As measured, Sm0.77Y0.23S (powder, relative to 149Eu in EuF3 source; collapsed metallic phase, for Sm, 298 K) is found to have an isomer shift of -0.37 mm/s.

As measured, RbI (129I, relative to ZnTe source, for I, 80 K) is found to have an isomer shift of -0.43 mm/s.